Experimental results

- SiO2 (amorphous, film, sputtered): refractive index (lab-measured) 1.46
- ZnS (F-43m, at 1550 nm, cubic): refractive index (lab-measured) 2.2706
- PbBr2 (at 589 nm, least principal value): refractive index (lab-measured) 2.439
- LiNbO3 (at 590 nm, trigonal, in the basal plane): refractive index (lab-measured) 2.272
- Al2SiO4F2 (at 589 nm, topaz, middle principal value): refractive index (lab-measured) 1.615
- Pb2Ca7Si6O14(OH)10(SO4)2 (at 589 nm, roeblingite, middle principal value): refractive index (lab-measured) 1.64
- Mn4(AsO4)(OH)6 (at 589 nm, jarosewichite, least principal value): refractive index (lab-measured) 1.78
- CaCO3 (R-3c, powder, calcite, single typical value for filler powder): refractive index (lab-measured) 1.58
- KNO3 (at 589.3 nm, niter, greatest principal value, 293 K): refractive index (lab-measured) 1.5064
- KH2AsO4 (at 589 nm, tetragonal): refractive index (lab-measured) 1.5674
- Ca2SiO4 (at 589 nm, α', α'L and α'H not distinguished, greatest principal value): refractive index (lab-measured) 1.737
- SiC (P63mc, 6H, infrared, along c, 300 K): refractive index (lab-measured) 2.59
- Au (at 10000 nm): refractive index (lab-measured) 7.4
- TiO2 (I41/amd, film, at 550 nm, anatase, 60 nm dip-coated film from tetrabutyl-titanate, baked at 500 °C, lower packing density): refractive index (lab-measured) 2.2
- Na0.8Ca0.2Al1.2Si2.8O8 (at 589 nm, plagioclase (oligoclase), middle principal value): refractive index (lab-measured) 1.542
- FeAl2(SO4)4(H2O)22 (P2, at 589 nm, halotrichite, middle principal value): refractive index (lab-measured) 1.486